formula	spin-wave stiffness (experimental) [meV Å²]
Fe80Ni10Zr10 (amorphous)	78
CoS2 (Pa-3, pyrite, along [001], 78 K)	105
Fe70Cr10P13C7 (amorphous)	60
La(Fe0.85Al0.15)13 (amorphous, from magnetization at 10 kOe)	48
Fe0.632Ge0.368 (amorphous, film, extrapolated to 0 K, 0 K)	120